Reported measurements

In (low-temperature limit, calorimetric) was studied experimentally, and its Debye temperature equals 109 K.
As measured, NaCl (Fm-3m, NaCl structure, from Debye-Waller factors, diffraction, 298 K) is found to have a Debye temperature of 278 K.
ZnO (approximate high-temperature limit, calorimetric) was studied experimentally, and its Debye temperature equals 706 K.
Al (from specific heat at T near half the Debye temperature, calorimetric) was studied experimentally, and its Debye temperature equals 385 K.
Cu was studied experimentally, and its Debye temperature equals 343.5 K.
Pb5(SiO4)(VO4)2 (hexagonal, Hill average from measured single-crystal stiffnesses, elastic, 298 K) was studied experimentally, and its Debye temperature equals 240.4 K.
As measured, Bi (rhombohedral, low-temperature limit (0 K), calorimetric) is found to have a Debye temperature of 120.4 K.
Cu (from the -2 moment of the phonon spectrum (Debye-Waller type)) was studied experimentally, and its Debye temperature equals 314 K.
As measured, NaBr (Fm-3m, NaCl structure, from room-temperature elastic constants, elastic, 298 K) is found to have a Debye temperature of 224 K.
As measured, Pb (approximate high-temperature limit, calorimetric) is found to have a Debye temperature of 94 K.
As measured, Al (diffraction, 300 K) is found to have a Debye temperature of 379 K.
As measured, Li (from Cv at this temperature, calorimetric, 130 K) is found to have a Debye temperature of 408 K.
As measured, Sr (low-temperature value) is found to have a Debye temperature of 147 K.
As measured, Ag (from compressibility, density and Poisson's ratio, isotropic, elastic) is found to have a Debye temperature of 212 K.
As measured, Rh0.6Ru0.4 (from 1.4 to 4.2 K data, calorimetric) is found to have a Debye temperature of 527.9 K.
As measured, Au (from specific heat between half and 1.5 times theta, calorimetric) is found to have a Debye temperature of 185 K.